Measured properties

- CaCO3 (Pnma, aragonite, 298 K): Grüneisen parameter (measured) 1.68
- NaCl (Fm-3m, NaCl structure): Grüneisen parameter (measured) 1.62
- LiCl (Fm-3m, NaCl structure, thermodynamic, 298 K): Grüneisen parameter (measured) 1.69
- LiCl (Fm-3m, rock salt, 300 K): Grüneisen parameter (measured) 1.639
- MgO (Fm-3m, B1 (NaCl), periclase): Grüneisen parameter (measured) 1.52
- Nb (from cV/beta extrapolated to 0 K): Grüneisen parameter (measured) 1.59
- Sb: Grüneisen parameter (measured) 0.86
- SnO2 (P42/mnm, rutile, thermodynamic, from measured expansion, bulk modulus and heat capacity, 298 K): Grüneisen parameter (measured) 0.892
- Sb (from cV/beta extrapolated to 0 K): Grüneisen parameter (measured) 0.92
- Cs (bcc): Grüneisen parameter (measured) 1.4
- ZrSiO4 (298 K): Grüneisen parameter (measured) 1.08
- V: Grüneisen parameter (measured) 1.29